Reported measurements

Researchers measured AuIn (298.15 K) and found that its formation enthalpy is -11 kcal/mol.
Researchers measured LiAlSiO4 (eucryptite, 298 K) and found that its formation enthalpy is -507 kcal/mol.
When Cu2O (cuprite, 298 K) is measured, the formation enthalpy is -40 kcal/mol.
When CaTl (Pm-3m, CsCl type, 298 K) is measured, the formation enthalpy is -39 kcal/mol.
When SrF2 (Fm-3m, fluorite type, 298 K) is measured, the formation enthalpy is -290 kcal/mol.
When LiNO3 is measured, the formation enthalpy is -115 kcal/mol.
When NaH (298 K) is measured, the formation enthalpy is -14 kcal/mol.
When ZnS (298 K) is measured, the formation enthalpy is -49 kcal/mol.